Experiments find that Pb5(VO4)3Cl (P63/m, vanadinite, measured specific gravity) has a density of 6.88 g/cm³.
Experiments find that Mn2Cl(OH)3 (kempite) has a density of 2.9 g/cm³.
Experiments find that NaAl(SO4)2(H2O)12 has a density of 1.68 g/cm³.
Experiment gives K2SO4 (arcanite, at STP) a density of 2.661 g/cm³.
Experiment gives LiCl (120 K) a density of 2.1205 g/cm³.
Experiments find that Ag2ZnGeS4 (tetragonal, calculated from X-ray cell) has a density of 4.6799 g/cm³.
Experiment gives Ca3Mn(SO4)2(OH)6(H2O)3 (P-62c, despujolsite, calculated from X-ray cell) a density of 2.54 g/cm³.
Experiments find that (NH4)2HPO4 (particle specific gravity) has a density of 1.6 g/cm³.